Experimental results

Ge (for Cu, 873 to 1023 K) was studied experimentally, and its activation energy of diffusion equals 1 eV.